Measurements on GaP (interface Fermi level relative to valence band maximum, with Al) yield a Schottky barrier for holes of 1.17 eV.
Measurements on GaAs ((110) face, p-type, atomically clean surface, with Au, 300 K) yield a Schottky barrier for holes of 0.48 eV.